compound, source, electron mobility [cm²/(V s)]
BaO (400 to 800 K), measured, 10
"InSb (F-43m, zincblende, 77 K)", measured, 1000000
"ZnO (film, 2.7e+20 carriers per cm³, Ga-doped, sputtered on glass at 175 C)", measured, 23
"GaAs (1e+17 carriers per cm³, n-type, approximate)", measured, 3000
"CoSb3 (2.4e+18 carriers per cm³, skutterudite, Ni-doped, n-type, Hall, 298 K)", measured, 510
SiC (hexagonal), measured, 460
"Ge (drift, 300 K)", measured, 3900
"Al0.4Ga0.6As (film, MBE, Si-doped 1e18 cm-3, approximate, Hall, 298 K)", measured, 220
"InSb (film, 2e+16 carriers per cm³, 8 um film on Si)", measured, 55000
"Al0.12Ga0.88N (film, 1.6e+10 carriers per cm³, n-type, undoped, after hydrogen plasma passivation, Hall, 298 K)", measured, 115.8
"GaSb (highest experimental value, Hall, 300 K)", measured, 6000
"GaAs (film, 1e+14 carriers per cm³, n-type epilayer, MOVPE, 77 K)", measured, 120000
Si (298 K), measured, 1600
"CdSnAs2 (I-42d, chalcopyrite, approximate, Hall)", measured, 3000
"C (diamond, 300 K)", measured, 1700
GaN (298 K), measured, 800
PbS (300 K), measured, 640
"Si (film, polycrystalline, very heavily phosphorus-doped, approximate, Hall)", measured, 30
"Hg0.89Mn0.11Te (8e+16 carriers per cm³, n-type, as grown, highly compensated, nominal composition, Hall, 77 K)", measured, 2400
"Bi12SiO20 (I23, drift, 80 K)", measured, 0.029
"ZnO (film, 9.8e+20 carriers per cm³, Ga-doped, 8.07 at.% Ga, pulsed laser deposited, 500 nm thick, Hall)", measured, 22.5
"NbO2 (low-temperature phase (distorted rutile), along c, Hall, 300 K)", measured, 0.63
"ZnO (film, 4e+18 carriers per cm³, n-type, phosphorus-implanted, annealed in oxygen, Hall, 298 K)", measured, 54.3
HgSe, measured, 18500